## KH2AsO4 (I-42d, tetragonal, 298 K)
Measured results
piezoelectric coefficient e14: 0.29 C/m²

## Bi12SiO20 (I23, cubic)
Measured results
piezoelectric coefficient e14: 1 C/m²

## ZnS (F-43m, zincblende)
Measured results
piezoelectric coefficient e14: 0.147 C/m²

## InAs (magnitude)
Measured results
piezoelectric coefficient e14: 0.045 C/m²

## SiO2 (α-quartz)
Measured results
piezoelectric coefficient e14: 0.04 C/m²

## SiO2 (quartz, right-handed quartz, 298 K)
Measured results
piezoelectric coefficient e14: 0.0406 C/m²

## GaSb (F-43m, zincblende)
Measured results
piezoelectric coefficient e14: -0.126 C/m²

## La3Ga5.5Nb0.5O14 (langanite)
Measured results
piezoelectric coefficient e14: 0.061 C/m²

## ZnSe (F-43m, zincblende)
Measured results
piezoelectric coefficient e14: 0.049 C/m²